Laboratory data

## Al0.893Li0.107 (effective diffusivity with trapping, 3 mass% Li, for H, 848 K)
Experimental results
diffusion coefficient: 1e-05 cm²/s

## Sn (approximate value, for Cu, along c, 298 K)
Experimental results
diffusion coefficient: 2e-06 cm²/s